- CsCl (at 10000 nm, cubic, 298 K): refractive index (measured) 1.606
- HIO3 (α, least principal value): refractive index (measured) 1.8129
- CdS (at 589 nm, hexagonal form): refractive index (measured) 2.51
- CoSiF6(H2O)6 (at 656 nm, along c): refractive index (measured) 1.3972
- K2(UO2)2V2O8(H2O)3 (at 589 nm, carnotite, middle principal value): refractive index (measured) 1.895
- LiKSO4 (greatest principal value, 298 K): refractive index (measured) 1.474
- Ag (film, at 1000 nm, chemically deposited, 298 K): refractive index (measured) 0.24
- (NH2OH)2H2GeF6(H2O)2 (at 589 nm, monoclinic, middle principal value): refractive index (measured) 1.438